Experimental results

According to lab measurements, NiBr2 (R-3m, CdCl2 type, above the listed boiling point) has a melting point of 1240 K.